Laboratory data

Q: What birefringence has been measured for Fe2SiO4 (at 589 nm, fayalite)?
A: 0.051.

Q: What birefringence has been measured for Al7(BO3)(SiO4)3O3 (dumortierite)?
A: 0.037.

Task: give the experimental result for ZnO (approximate, visible spectrum).
Answer: birefringence 0.015

Task: give the experimental result for KAlSi3O8 (at 589 nm, microcline, maximum birefringence).
Answer: birefringence 0.006

Task: give the experimental result for Al2O3 (R-3c, at 600 nm, sapphire).
Answer: birefringence 0.0081

Task: give the experimental result for MnSiO3 (rhodonite, natural gem material).
Answer: birefringence 0.014

Q: What birefringence has been measured for S (orthorhombic, mean value)?
A: 0.282.

Task: give the experimental result for Ba2NaNb5O15 (approximate, negative biaxial).
Answer: birefringence 0.1

Task: give the experimental result for NaAl3(SO4)2(OH)6 (at 589 nm, natroalunite).
Answer: birefringence 0.01

Q: What birefringence has been measured for NaAlSi3O8 (at 589 nm, albite)?
A: 0.011.

Q: What birefringence has been measured for ZrSiO4 (I41/amd, zircon, natural gem zircon, non-metamict)?
A: 0.059.

Task: give the experimental result for Al6Si2O13 (mullite).
Answer: birefringence 0.016